## MgAl2O4 (Fd-3m, at 589 nm, spinel, natural gem spinel)
Measured results
refractive index: 1.717

## Be2(PO4)(OH)(H2O)4 (at 589 nm, moraesite, single value)
Measured results
refractive index: 1.482

## NaCu2(SO4)2(OH)(H2O) (at 589 nm, natrochalcite, least principal value)
Measured results
refractive index: 1.649

## Li2SO3(H2O) (at 589 nm, least principal value)
Measured results
refractive index: 1.53

## K2Zn(SO4)2(H2O)6 (at 431 nm, least principal value)
Measured results
refractive index: 1.4868

## (UO2)6(OH)10(SO4)(H2O)12 (at 589 nm, uranopilite, middle principal value)
Measured results
refractive index: 1.624

## CaF2 (Fm-3m, at 265.2 nm, fluorite, natural crystal, 297 K)
Measured results
refractive index: 1.4623

## Be (film, at 404.6 nm, evaporated film, possibly containing oxide or nitride)
Measured results
refractive index: 2.48

## SbSI (at 633 nm, paraelectric, along c, 295 K)
Measured results
refractive index: 4.55

## Hg2Cl2 (in the basal plane)
Measured results
refractive index: 1.96

## Si (at 25000 nm)
Measured results
refractive index: 3.4201

## LiK2AlF6 (at 589 nm, least principal value)
Measured results
refractive index: 1.39